Experiment gives Ag3SbS3 (pyrargyrite, specific gravity, rounded) a density of 5.8 g/cm³.
Experiment gives Cu (polycrystal, hard-drawn) a density of 8.9 g/cm³.
Experiment gives Fe(UO2)2(PO4)2(H2O)8 (bassetite) a density of 3.4 g/cm³.
Experiments find that Mg (polycrystal, extruded powder compact, 0.08% porosity, 98.5% purity) has a density of 1.7387 g/cm³.
Experiments find that RhBi4 (powder, annealed at 250 C, 293 K) has a density of 11.02 g/cm³.
Experiments find that Ca2Al2SiO7 (gehlenite) has a density of 3.07 g/cm³.
Experiments find that AlSb (F-43m, zincblende, 300 K) has a density of 4.3 g/cm³.
Experiment gives Fe0.764Al0.236 (13 wt% Al) a density of 6.7 g/cm³.
Experiment gives MgHPO4(H2O)7 (monoclinic) a density of 1.73 g/cm³.
Experiment gives Ti a density of 4.527 g/cm³.
Experiment gives CuInGeS4 (tetragonal, directly measured density) a density of 4.02 g/cm³.
Experiments find that NH4BF4 (Pnma) has a density of 1.85 g/cm³.
Experiments find that Al (polycrystal, rod) has a density of 2.71 g/cm³.
Experiment gives SiC (ceramic, hot-pressed with about 2 wt% BeO) a density of 3.2 g/cm³.
Experiment gives SiO2 (amorphous, film, CVD from SiCl2H2 + N2O at 900 C) a density of 2.2 g/cm³.
Experiments find that FeO(OH) (goethite (α)) has a density of 4.37 g/cm³.